| compound | band gap [eV], lab-measured |
|---|---|
| Zn0.56Mg0.44Se | 3.0 |
| CuInTe2 (chalcopyrite, approximate value) | 1.0 |
| EuTe (Fm-3m, NaCl type) | 2.0 |
| Bi2Se3 (298 K) | 0.27 |
| RbWTaO6 (powder) | 3.8 |
| CdTe (298 K) | 1.43 |
| Se (gray) | 1.79 |
| GaF3 (rhombohedral) | 9.6 |